Laboratory data

composition	unit cell (experimental)
Tl2Sn2S3 (monoclinic)	a = 13.887 Å, b = 7.742 Å, c = 7.267 Å
TiCr2 (P63/mmc, C14)	c = 8.005 Å
Bi2Nd2Ti3O12 (I4/mmm, Aurivillius, tetragonal)	a = 3.806 Å, c = 32.765 Å
RbTlF4	b = 8.359 Å, c = 6.244 Å
MnS (face-centred cubic)	a = 5.224 Å
SiO2 (β-quartz, high-temperature phase)	a = 4.997 Å, c = 5.455 Å
Nd2Fe17N3	a = 8.76 Å, c = 12.63 Å
WB (I41/amd, α, MoB type)	a = 3.115 Å, c = 16.93 Å